As measured, Mo (4p1/2, for Mo) is found to have a core-level binding energy of 37.6 eV.